Measured properties

compound & method & unit cell \\
\hline
CoZr2 (I4/mcm, CuAl2 type) & experiment & a = 6.37 Å, c = 5.51 Å \\
FeOOH (γ) & experiment & a = 3.87 Å, c = 3.06 Å \\